Values from experiment

## KCl (2p3/2, for Cl)
Experimental results
core-level binding energy: 199.3 eV

## Rh (3d5/2, for Rh, 298 K)
Experimental results
core-level binding energy: 307.2 eV

## Ni (3p1/2, for Ni)
Experimental results
core-level binding energy: 67.5 eV

## PbCrO4 (4f7/2, for Pb)
Experimental results
core-level binding energy: 138.8 eV

## ZnO (P63mc, film, wurtzite, 1s, lattice oxygen component, for O)
Experimental results
core-level binding energy: 529 eV

## Ti (film, 2p3/2, metallic layer beneath TiO2 film, for Ti)
Experimental results
core-level binding energy: 453.8 eV

## CuS (2p1/2,3/2 unresolved, for S)
Experimental results
core-level binding energy: 162.1 eV

## CrO3 (1s, referenced to C 1s at 285.0 eV, for O)
Experimental results
core-level binding energy: 530.8 eV

## SiO2 (amorphous, film, 2p, oxide on Si, relative to Au 4f7/2 at 83.8 eV, for Si)
Experimental results
core-level binding energy: 103.8 eV

## Os (4d5/2, for Os)
Experimental results
core-level binding energy: 273 eV

## Tm (5s, for Tm)
Experimental results
core-level binding energy: 53 eV

## LaFeO3 (ceramic, Fe 2p3/2, sintered in air, for Fe)
Experimental results
core-level binding energy: 710.4 eV

## Dy (5p, doublet not resolved, for Dy)
Experimental results
core-level binding energy: 26.3 eV

## Na (2p, doublet unresolved, for Na)
Experimental results
core-level binding energy: 30.5 eV

## TaC0.96 (disordered, 4f5/2, for Ta)
Experimental results
core-level binding energy: 25.42 eV

## ZnS (Zn 3s, C 1s reference 285 eV, for Zn)
Experimental results
core-level binding energy: 140.1 eV

## Cd (4d3/2, for Cd)
Experimental results
core-level binding energy: 11.46 eV

## MnO2 (γ, 2p1/2, for Mn)
Experimental results
core-level binding energy: 654 eV

## Ni2O3 (O 1s, component in nanocrystalline NiO film after PbI2 deposition, for O)
Experimental results
core-level binding energy: 531.4 eV

## Dy (4f, final state 5K9, relative to Fermi level, for Dy)
Experimental results
core-level binding energy: 10.5 eV

## Cu2ZnSnS4 (2p3/2, for S)
Experimental results
core-level binding energy: 161.71 eV

## Ca (2p1/2, relative to Fermi level, for Ca)
Experimental results
core-level binding energy: 350.4 eV

## NiGa2O4 (O 1s, for O)
Experimental results
core-level binding energy: 531.2 eV

## ReO3 (4f7/2, for Re)
Experimental results
core-level binding energy: 44.5 eV

## Rb (Rb 3d5/2, for Rb)
Experimental results
core-level binding energy: 112 eV

## Cr2O3 (2p3/2, C 1s at 284.8 eV, for Cr)
Experimental results
core-level binding energy: 576 eV

## CaWO4 (I41/a, scheelite, Ca 2p, C 1s at 284.8 eV, for Ca)
Experimental results
core-level binding energy: 346.86 eV

## K2Pt(CN)4Br2 (4f5/2, Pt4+, for Pt)
Experimental results
core-level binding energy: 79.18 eV

## Y0.80Ca0.20MnO3 (2p3/2, C 1s at 284.8 eV, for Mn)
Experimental results
core-level binding energy: 642 eV

## Fe4N (γ', 1s, for N)
Experimental results
core-level binding energy: 396.8 eV

## Tm (4d, doublet not resolved, for Tm)
Experimental results
core-level binding energy: 180 eV

## Cu2ZnSnS4 (2p3/2, higher-energy of two Cu components, for Cu)
Experimental results
core-level binding energy: 932.79 eV